Experimental results

DyCrO3 (orthorhombic perovskite, for Cr) by measurement -> ordered moment 2.8 μB
Fe (γ (fcc), approximate, for Fe) by measurement -> ordered moment 0.4 μB
Fe3(PO4)2(H2O)8 (C2/m, for Fe) by measurement -> ordered moment 4 μB
FeCo (Pm-3m, CuZn type, ordered state, for Fe) by measurement -> ordered moment 3 μB
Nd2RhSi3 (AlB2-derived hexagonal, for Nd, 4.2 K) by measurement -> ordered moment 3.2 μB
HoMo6S8 (powder, rhombohedral, spontaneous, low-temperature saturated value, for Ho, 0 K) by measurement -> ordered moment 9.06 μB
Sm2Fe17N3 (R-3m, Th2Zn17 type, rhombohedral, 9d site, for Fe) by measurement -> ordered moment 2.2 μB
MnF3 (distorted ReO3 type, for Mn) by measurement -> ordered moment 4 μB